Measured properties

ZrN (film, PVD coating) | lab-measured | Vickers hardness 2500 kgf/mm²
TiC (fcc) | lab-measured | Vickers hardness 2850 kgf/mm²
CoAsS (cobaltite, mean of range 948-1367) | lab-measured | Vickers hardness 1179 kgf/mm²
BiTe (wehrlite) | lab-measured | Vickers hardness 81 kgf/mm²
TiN (film, HV 0.05 load, coating) | lab-measured | Vickers hardness 2310 kgf/mm²
Rh (film, electrodeposited, 10 g load) | lab-measured | Vickers hardness 870 kgf/mm²
KNO3 (literature value) | lab-measured | Vickers hardness 13 kgf/mm²
Cu3Al2 (δ) | lab-measured | Vickers hardness 558 kgf/mm²
CuSbS2 (chalcostibite) | lab-measured | Vickers hardness 276 kgf/mm²
UAl3 (298 K) | lab-measured | Vickers hardness 605 kgf/mm²
Mg12Nd (second-phase crystals in Mg alloy, 573 K) | lab-measured | Vickers hardness 104 kgf/mm²
RbCl (undoped) | lab-measured | Vickers hardness 9.5 kgf/mm²
Ag2S (acanthite, mean of values ranging 20-91, natural mineral) | lab-measured | Vickers hardness 42 kgf/mm²
TiB2 (P6/mmm, AlB2 type) | lab-measured | Vickers hardness 3370 kgf/mm²
Fe3C (298 K) | lab-measured | Vickers hardness 1340 kgf/mm²
BN (hexagonal) | lab-measured | Vickers hardness 230 kgf/mm²
Si3N4 | lab-measured | Vickers hardness 1700 kgf/mm²
SiO2 (quartz, 50 g load, in the basal plane) | lab-measured | Vickers hardness 1103 kgf/mm²
CrN (fcc) | lab-measured | Vickers hardness 1093 kgf/mm²
Pr | lab-measured | Vickers hardness 37 kgf/mm²
C (P63/mmc, graphite, mean of a range, natural mineral) | lab-measured | Vickers hardness 9 kgf/mm²
CrN (approximate value) | lab-measured | Vickers hardness 1100 kgf/mm²
SiC (ceramic, sintered, 1 kg load) | lab-measured | Vickers hardness 2527 kgf/mm²
WC (typical value) | lab-measured | Vickers hardness 2500 kgf/mm²